Values from experiment

In the laboratory, BaF2 (at 589 nm, 9-coordinate polymorph) shows a refractive index of 1.518. According to lab measurements, TlBr0.457I0.543 (at 12000 nm, 298 K) has a refractive index of 2.3662. According to lab measurements, MgF2 (ceramic, at 9000 nm, hot pressed) has a refractive index of 1.2269. In the laboratory, CaMg0.8Fe0.2(CO3)2 (at 589 nm, parankerite, in the basal plane) shows a refractive index of 1.698. According to lab measurements, Ca(IO3)2 (at 589 nm, lautarite) has a refractive index of 1.84. In the laboratory, LiTaO3 (R3c, at 1200 nm, along c) shows a refractive index of 2.134. In the laboratory, Al2(SO4)(OH)4(H2O)7 (at 589 nm, aluminite, middle principal value, 298 K) shows a refractive index of 1.464. In the laboratory, ThO2 (at 2000 nm, probably evaporated film) shows a refractive index of 1.75.